Reported measurements

- La0.85Sr0.15Ga0.9Mg0.1O3 (orthorhombic, along a, 298 to 673 K): linear thermal expansion coefficient (measured) 10.81 10⁻⁶/K
- C (Fd-3m, diamond, 1200 K): linear thermal expansion coefficient (measured) 4.83 10⁻⁶/K